Experimental results

composition, source, density [g/cm³]
BeSO4 (298 K), experimental, 2.44
"BeMg3Al8O16 (P63mc, taaffeite, measured specific gravity, natural crystal)", experimental, 3.613
K2FeCl5(H2O) (erythrosiderite), experimental, 2.4
"Be (reinforcement filament or whisker, from specific gravity)", experimental, 1.8
Gd (hexagonal), experimental, 7.886
MgHPO4(H2O)3 (orthorhombic), experimental, 2.12
"Ti60Zr5Be18Cu9Ni8 (amorphous, bulk metallic glass)", experimental, 4.9
BaPtCl6(H2O)6, experimental, 2.868
"ThCa(CO3)2F2(H2O)3 (P-62c, thorbastnäsite, calculated from X-ray cell)", experimental, 5.7
"GeSe2 (amorphous, 293 K)", experimental, 4.16
Zn3(SeO3)3(H2O) (calculated from triclinic cell), experimental, 4.216
"Cd5(PO4)3OH (P63/m, apatite, X-ray density)", experimental, 5.706